Values from experiment

Experiments find that SnS2 (film, hexagonal, direct, polycrystalline film, Tauc plot) has an optical gap of 2.9 eV.
Experiment gives SbSeI (light polarised E parallel to c, along c) an optical gap of 1.7 eV.
Experiment gives As2S3 (amorphous, Tauc extrapolation, optical absorption, 298 K) an optical gap of 2.3 eV.
Experiment gives Ca12Al14O33 (approximate value, undoped insulating) an optical gap of 5.0 eV.
Experiment gives MgO (Fm-3m, rock salt, direct, from exciton states, 85 K) an optical gap of 7.7 eV.
Experiment gives TiO2 (I41/amd, powder, anatase, from absorption edge at 388 nm, faceted hydrothermal nanocrystals, UV-vis diffuse reflectance, 298 K) an optical gap of 3.2 eV.
Experiment gives Bi2MoO6 (powder, with oxygen vacancies, hollow microspheres) an optical gap of 2.5 eV.
Experiment gives CdS (film, direct; chemical bath, 1.0 mol/L ammonia, nanocrystalline, UV-vis Tauc plot) an optical gap of 2.5 eV.
Experiments find that CuInS2 (film, roquesite, direct, unpolarized, optical absorption, 300 K) has an optical gap of 1.5 eV.
Experiments find that Si (amorphous, film, hydrogenated a-Si:H, described as direct) has an optical gap of 1.6 eV.
Experiment gives In2O3 (film, direct transition assumed, nanocrystalline film, optical absorption) an optical gap of 3.7 eV.
Experiments find that CaTaO2N (powder, perovskite, diffuse reflectance onset, 298 K) has an optical gap of 2.4 eV.